Laboratory data

CuPb13Sb7S24 (menaghinite) by measurement -> density 6.38 g/cm³
Mg7Fe4O13(H2O)10 (muskoxite, natural mineral) by measurement -> density 3.2 g/cm³
I2 (78 K) by measurement -> density 5.15 g/cm³
Mn3Al2(SiO4)3 (Ia-3d, spessartine, natural gem mineral) by measurement -> density 4.15 g/cm³
Sm (P63/mmc, β, close-packed hexagonal, 723 K) by measurement -> density 7.352 g/cm³
TlO1.52 (Ia-3, cubic, D5_3 type) by measurement -> density 10.04 g/cm³
BiF3 by measurement -> density 7.9 g/cm³
Yb2O3 (Ia-3, D5_3) by measurement -> density 9.175 g/cm³
ZnCO3 (R-3c, smithsonite, given as specific gravity) by measurement -> density 4.43 g/cm³
Ce2S3 (type A) by measurement -> density 5.15 g/cm³
Ag (technically pure) by measurement -> density 10.5 g/cm³
H6TeO6 (cubic) by measurement -> density 3.16 g/cm³